Experimental results

## Y (residual resistivity subtracted, 295 K)
Lab-measured results
resistivity: 58.5 μΩ cm

## Pu (673 K)
Lab-measured results
resistivity: 102 μΩ cm

## Ni (1173 K)
Lab-measured results
resistivity: 45.5 μΩ cm

## K
Lab-measured results
resistivity: 6.6 μΩ cm

## Zn (along c, 273 K)
Lab-measured results
resistivity: 5.83 μΩ cm

## Rb (total resistivity, 273 K)
Lab-measured results
resistivity: 11.6 μΩ cm

## ZrB2 (293 K)
Lab-measured results
resistivity: 12.1 μΩ cm

## W (3273 K)
Lab-measured results
resistivity: 103 μΩ cm

## Ag0.95Al0.05 (annealed, 298 K)
Lab-measured results
resistivity: 11.05 μΩ cm

## Sn (298 K)
Lab-measured results
resistivity: 12.7 μΩ cm

## C (polycrystal, graphite, 298 K)
Lab-measured results
resistivity: 910 μΩ cm

## C16FeCl3 (conductivity, stage 2, in the basal plane, 300 K)
Lab-measured results
resistivity: 4 μΩ cm

## Ta (bcc, 1773 K)
Lab-measured results
resistivity: 71 μΩ cm

## Mo (Im-3m, bcc, 293 K)
Lab-measured results
resistivity: 5.4 μΩ cm

## Mo (1273 K)
Lab-measured results
resistivity: 32 μΩ cm

## Pt (99.9% purity)
Lab-measured results
resistivity: 11 μΩ cm

## Am (approximate, bulk and film samples, 298 K)
Lab-measured results
resistivity: 70 μΩ cm

## Au (bulk value)
Lab-measured results
resistivity: 2.4 μΩ cm

## NbN0.869 (46.5 at.% N, nitrided wire)
Lab-measured results
resistivity: 91 μΩ cm

## Th (1200 K)
Lab-measured results
resistivity: 64.3 μΩ cm

## Nb0.92W0.08
Lab-measured results
resistivity: 22 μΩ cm

## Fe (polycrystal, 78.2 K)
Lab-measured results
resistivity: 0.7 μΩ cm

## Fe (annealed, 293 K)
Lab-measured results
resistivity: 9.5 μΩ cm

## Au0.982Pd0.018 (400 K)
Lab-measured results
resistivity: 3.73 μΩ cm

## V2GeC (300 K)
Lab-measured results
resistivity: 36 μΩ cm

## Mo3Ge
Lab-measured results
resistivity: 33.5 μΩ cm

## Dy (along a, 298 K)
Lab-measured results
resistivity: 98.2 μΩ cm

## Pt (bulk)
Lab-measured results
resistivity: 10.6 μΩ cm

## NbB (approximate)
Lab-measured results
resistivity: 65 μΩ cm

## Bi2Ir2O7 (Fd-3m, pyrochlore, 300 K)
Lab-measured results
resistivity: 1500 μΩ cm

## TiSi2 (bulk material, depends strongly on preparation)
Lab-measured results
resistivity: 16.9 μΩ cm

## Zr (hcp)
Lab-measured results
resistivity: 41.4 μΩ cm